Reported measurements

composition & method & Young's modulus [GPa] \\
\hline
Cu3Sn (film, layer in solder joint) & experiment & 165 \\
Al (bulk) & experiment & 69 \\
Al2O3 (approximate value) & experiment & 415 \\
Fe (approximate) & experiment & 216 \\